Experimental results

As measured, C (graphite, standard enthalpy of atomization, not 0 K, 298 K) is found to have a cohesive energy of 171.3 kcal/mol.

As measured, Ge (heat of sublimation at room temperature, 298 K) is found to have a cohesive energy of 85 kcal/mol.

Sc (P63/mmc, hcp, enthalpy of atomization, 298 K) was studied experimentally, and its cohesive energy equals 88 kcal/mol.

As measured, Bi (heat of vaporization to atoms) is found to have a cohesive energy of 49.7 kcal/mol.

Th was studied experimentally, and its cohesive energy equals 142.9 kcal/mol.

As measured, AlP (atomization energy per formula unit) is found to have a cohesive energy of 197.6 kcal/mol.

Zr (enthalpy of atomisation at 298 K, 298 K) was studied experimentally, and its cohesive energy equals 145.4 kcal/mol.

As measured, Au (enthalpy of atomisation at 298 K, 298 K) is found to have a cohesive energy of 88 kcal/mol.

Ca (heat of atomisation) was studied experimentally, and its cohesive energy equals 42.2 kcal/mol.

As measured, Y (heat of vaporization at 0 K, 0 K) is found to have a cohesive energy of 101.3 kcal/mol.

As measured, Pb (enthalpy of atomisation at 298 K, 298 K) is found to have a cohesive energy of 46.62 kcal/mol.

As measured, C (graphite, sublimation enthalpy at 298 K, 298 K) is found to have a cohesive energy of 171.29 kcal/mol.

As measured, Au (sublimation energy, 0 K) is found to have a cohesive energy of 91 kcal/mol.

C (enthalpy of atomization at 298.15 K, 298 K) was studied experimentally, and its cohesive energy equals 170.9 kcal/mol.

As measured, Re (P63/mmc, A3, heat of sublimation at 298 K, 298 K) is found to have a cohesive energy of 185.2 kcal/mol.

As measured, Ni (heat of atomization) is found to have a cohesive energy of 102.7 kcal/mol.